## PCl3BBr3
Measured results
melting point: 315 K